Laboratory data

compound	unit cell (experimental)
Pb13Sb7S23 (meneghinite, subcell; c doubled in a later study)	c = 4.12 Å
Cu2CoGeSe4 (orthorhombic)	c = 5.495 Å
Os (hP2, 293 K)	a = 2.735 Å, c = 4.319 Å
CrS (trigonal)	a = 3.476 Å, c = 5.816 Å
CaSO4(H2O)2 (gypsum)	a = 5.679 Å, b = 15.202 Å, c = 6.523 Å
NaAl3(PO4)2(OH)4 (brazilianite, monoclinic)	a = 11.245 Å
NiTe (P63/mmc, NiAs type, 298 K)	a = 3.965 Å, c = 5.358 Å
GaSe	a = 3.75 Å
Gd14Mo4O33 (powder, rhombohedral, Sm14Mo4O33 type, hexagonal cell)	a = 9.89 Å, c = 9.51 Å
DyCu4Ag (F-43m, powder, AuBe5 type)	a = 7.112 Å
NaGa(NH2)4 (monoclinic)	a = 7.423 Å, b = 6.107 Å, c = 12.85 Å
Ti5Al2C3 (powder, trigonal 523 MAX phase)	a = 3.067 Å, c = 48.16 Å